Values from experiment

When Sc (P63/mmc, polycrystal, hcp (α), 298 K) is measured, the resistivity is 51 μΩ cm.
Researchers measured Ag (film, thin film after annealing at 350 C) and found that its resistivity is 1.8 μΩ cm.